Measured properties

- GaP (deep donor, zero-phonon photoneutralization threshold, near liquid He temperature, for O): defect level above the valence band (experimental) 1.4515 eV
- Ge (hole trap, p-type Ge, apparent activation energy, for Ni-H pair): defect level above the valence band (experimental) 0.154 eV
- Ge (acceptor, for Hg): defect level above the valence band (experimental) 0.09 eV
- Ge (double acceptor, first ionization level, for Mn): defect level above the valence band (experimental) 0.16 eV
- Si (p-type, electron-irradiated at 4.2 K, for vacancy): defect level above the valence band (experimental) 0.13 eV
- InAs (F-43m, acceptor, for Si): defect level above the valence band (experimental) 0.02 eV
- GaAs (acceptor, approximate value, for Mn): defect level above the valence band (experimental) 0.1 eV
- SiC (P63mc, 6H, acceptor, second of two levels, p-type, for Be): defect level above the valence band (experimental) 0.6 eV
- ZnGeP2 (I-42d, chalcopyrite, acceptor, thermal activation energy, for Ga): defect level above the valence band (experimental) 0.31 eV
- SiC (P63mc, 6H, acceptor, for B): defect level above the valence band (experimental) 0.39 eV
- Si (donor, interstitial Cr-acceptor Al pair, for CrAl pair): defect level above the valence band (experimental) 0.49 eV
- Ge (acceptor ionization energy, for Zn): defect level above the valence band (experimental) 0.03 eV